Values from experiment

BaTiO3 (ceramic, laminate, 0.103 mol% Y, 0.10 wt% MnO, 0.1 wt% SiO2 added) | experimental | static permittivity 2240
TiO2 (rutile, in the basal plane) | experimental | static permittivity 86
BaTiO3 (ceramic, at 10 kHz, pellet sintered at 1100 C, powder from oxalate pyrolysis, 298 K) | experimental | static permittivity 1620
LiNbO3 (film, at 1 MHz, polycrystalline film on oxidised Si) | experimental | static permittivity 28
BaTiO3 (ceramic, at 2450 MHz, 298 K) | experimental | static permittivity 700
TlNO3 (at 0.5 MHz, 293 K) | experimental | static permittivity 16
Ba0.77Ca0.23TiO3 (at 1 kHz, approximate) | experimental | static permittivity 1000
BaTiO3 (clamped (constant strain), along c, 298 K) | experimental | static permittivity 60
K0.5Na0.5NbO3 (film, perovskite, at 10 kHz, polycrystalline sol-gel film on SrTiO3/Pt, compressive stress) | experimental | static permittivity 184
Ca5Nb2TiO12 (ceramic, at 3.7 GHz) | experimental | static permittivity 48
Pb(Ti0.46Zr0.54)O3 (ceramic, rhombohedral perovskite, free, perpendicular to poling axis) | experimental | static permittivity 990
CuInSe2 (in the basal plane) | experimental | static permittivity 16
Al2O3 (ceramic, 99.5% alumina ceramic, at 1 MHz) | experimental | static permittivity 9.1
CdCr2Se4 (300 K) | experimental | static permittivity 10
BaTiO3 (along c, 298 K) | experimental | static permittivity 83
PbMg0.233Nb0.467Ti0.3O3 (<001>-oriented commercial crystal, Cerac., along [001]) | experimental | static permittivity 5000
Sb2O4 (cervantite, at 1.75-2 MHz) | experimental | static permittivity 10
BaTiO3 (tetragonal, unclamped, low frequency, along c) | experimental | static permittivity 135
Ge (cubic) | experimental | static permittivity 16
TiO2 (film, gate dielectric on S-passivated InP, post-metallization annealed) | experimental | static permittivity 39
LiNbO3 (clamped, congruent, doped 2.5 mol% ZrO2, along c, 298 K) | experimental | static permittivity 30
GaAs (labelled high frequency) | experimental | static permittivity 13
SbBr3 (at 375 MHz, 293 K) | experimental | static permittivity 5
BaTiO3 (P4mm, tetragonal, at 10 MHz, along c, 296 K) | experimental | static permittivity 70